Reported measurements

compound, source, refractive index
"VO(OH)2 (at 589 nm, middle principal value)", lab-measured, 1.9
"MgCO3(H2O)5 (at 589 nm, lansfordite, greatest principal value)", lab-measured, 1.507